Measured properties

Researchers measured Sn(H2PO2)2 (shortest of four Sn-X bonds, for Sn-O) and found that its bond length is 2.16 Å.
When KAlF4 (P4/mbm, tetragonal, equatorial F, 4 bonds, for Al-F) is measured, the bond length is 1.817 Å.
Researchers measured Se (R-3, rhombohedral, for Se-Se) and found that its bond length is 2.356 Å.
When Sn (white tin, for Sn-Sn) is measured, the bond length is 3.016 Å.
Researchers measured CaAl2Si2O8 (anorthite, mean of four bonds, tetrahedral Al site mzi0, for Al-O) and found that its bond length is 1.745 Å.
Researchers measured NiSO4(H2O)6 (water H2O(3), first H, for O-H) and found that its bond length is 0.96 Å.
When AlP (four-coordinate structure, for Al-P) is measured, the bond length is 2.36 Å.
When Co2SiO4 (Fd-3m, spinel, octahedral site, for Co-O) is measured, the bond length is 2.104 Å.
Researchers measured Ca2P2O7 (P41, β, to bridging oxygen, second anion, metastable phase, for P-O, 298 K) and found that its bond length is 1.59 Å.
When TmCo2Si2 (I4/mmm, ThCr2Si2 type, for Si-Si) is measured, the bond length is 2.482 Å.
When LiNbO3 (R3c, shorter of two Nb-O distances, for Nb-O) is measured, the bond length is 1.889 Å.
Researchers measured GeO2 (P42/mnm, rutile, for Ge-O) and found that its bond length is 1.86 Å.